formula	density (measured) [g/cm³]
Al2S3 (β, disordered-vacancy wurtzite type)	2.495
HFeO2 (Pnma, goethite)	4.264
ZnFe2O4 (Fd-3m, franklinite, spinel, natural mineral, some Mn substitution, from specific gravity)	5.3
Na8Ge4Se10 (monoclinic, directly measured density)	3.75
BaAl2Si2O8(H2O) (cymrite, calculated from unit cell)	3.451
NaBaPO4(H2O)9 (P213, nabaphite, calculated from X-ray cell)	2.24
Pb10(SiO4)3(SO4)3F2 (hexagonal)	7.03
Pb2Mn2Si2O9 (Pbcn, kentrolite)	6.19
GeO2 (trigonal)	4.21
TaC (Fm-3m, NaCl type)	14.49
LiAlSi2O6 (C2/c, spodumene, calculated from unit cell)	3.184
NaNi4(CO3)3(OH)3(H2O)3 (P63, kambaldaite)	3.18